Laboratory data

compound	unit cell (lab-measured)
Gd3Co2Ge4 (Tb3Co2Ge4 type, monoclinic, gamma = 107.84 deg)	b = 8.06 Å, c = 4.18 Å
Cr23C6 (Fm-3m, D8_4)	a = 10.6 Å
Fe7Si8O22(OH)2 (grunerite, tremolite type)	a = 9.57 Å, b = 18.44 Å, c = 5.34 Å
La1.25Dy0.75CuO4 (P4/nmm, powder)	a = 3.87 Å, c = 12.45 Å
AgInGeSe4 (orthorhombic)	a = 17.5 Å
LaBa0.5Sr0.5Co2O5 (P4/mmm, powder, A-site ordered double perovskite, tetragonal, oxygen content 5+delta, 298 K)	a = 3.9 Å, c = 7.68 Å
Au0.47Mn0.53 (tetragonal, 47 at.% Au, 344 K)	a = 3.25 Å
DyGa2 (P6/mmm, AlB2 type)	a = 4.2 Å, c = 4.07 Å
Si (Fd-3m, diamond, 298 K)	a = 5.43 Å
ThS2 (powder, PbCl2 type)	b = 7.28 Å
K3C60 (300 K)	a = 14.27 Å
Ba(Sr0.5W0.5)O3 ((NH4)3FeF6 type)	a = 8.5 Å
CuZn3 (hexagonal)	a = 2.76 Å, c = 4.3 Å
K4Ru2OCl10 (tetragonal)	a = 7.1 Å, c = 16.95 Å
Mg3Cd (hexagonal)	a = 6.27 Å, c = 5.08 Å
PrPO4(H2O)0.5 (P6222, hexagonal)	a = 7 Å, c = 6.43 Å